TaC0.81 (disordered carbon vacancies, 298.16 K) was studied experimentally, and its heat capacity equals 33.75 J/(mol K). Na (bcc, 293 K) was studied experimentally, and its heat capacity equals 28.28 J/(mol K). As measured, Th (α, cubic, 298.15 K) is found to have a heat capacity of 27.321 J/(mol K). Ti (polycrystal, 99.9% purity) was studied experimentally, and its heat capacity equals 25 J/(mol K). Ag (historical 1819 data) was studied experimentally, and its heat capacity equals 25.1 J/(mol K). As measured, NaF (276.2 K) is found to have a heat capacity of 45.88 J/(mol K). As measured, UO2SO4 (298 K) is found to have a heat capacity of 145 J/(mol K). Cu (polycrystal, mean specific heat) was studied experimentally, and its heat capacity equals 24.7 J/(mol K). As2Se3 (amorphous, glass) was studied experimentally, and its heat capacity equals 140 J/(mol K). BP (298.15 K) was studied experimentally, and its heat capacity equals 30.25 J/(mol K). Be (grade I-70A) was studied experimentally, and its heat capacity equals 16.4 J/(mol K). Si (300 K) was studied experimentally, and its heat capacity equals 20.06 J/(mol K). Ta (from polynomial fit against temperature, 298 K) was studied experimentally, and its heat capacity equals 25.053 J/(mol K). Se (mean over 0 to 100 °C, 273 to 373 K) was studied experimentally, and its heat capacity equals 26.8 J/(mol K). Ag (99.9% Ag, 298 K) was studied experimentally, and its heat capacity equals 25.5 J/(mol K). SiO2 (α-quartz, 298 K) was studied experimentally, and its heat capacity equals 44 J/(mol K). Li was studied experimentally, and its heat capacity equals 24 J/(mol K). As measured, AlN (mean over 0-100 C, 273 to 373 K) is found to have a heat capacity of 33.64 J/(mol K). As measured, PdO (298.15 K) is found to have a heat capacity of 31.38 J/(mol K). As measured, CrSi (298 K) is found to have a heat capacity of 45.1 J/(mol K). As measured, Al (mean over 0 to 100 C, 273 to 373 K) is found to have a heat capacity of 25.5 J/(mol K). As measured, CoF3 (298.15 K) is found to have a heat capacity of 91.8 J/(mol K). CaB2O4 (300 K) was studied experimentally, and its heat capacity equals 104.4 J/(mol K). As measured, Ca (298.2 K) is found to have a heat capacity of 25.7 J/(mol K). As measured, Zn (mean over 0-100 C, 273 to 373 K) is found to have a heat capacity of 26 J/(mol K). Sb (rhombohedral, 273 to 373 K) was studied experimentally, and its heat capacity equals 25 J/(mol K). CoSO4(H2O)7 (bieberite, 298 K) was studied experimentally, and its heat capacity equals 402 J/(mol K). As measured, SbCl3 (orthorhombic) is found to have a heat capacity of 108 J/(mol K). As measured, Ag2S (298 K) is found to have a heat capacity of 76.5 J/(mol K). Cr (interpolated between 273 and 373 K, 300 K) was studied experimentally, and its heat capacity equals 23.21 J/(mol K). Al2O3 (R-3c, ceramic, corundum, 99.9% purity) was studied experimentally, and its heat capacity equals 79.5 J/(mol K). Os (mean over 0-100 °C, 273 to 373 K) was studied experimentally, and its heat capacity equals 24.7 J/(mol K).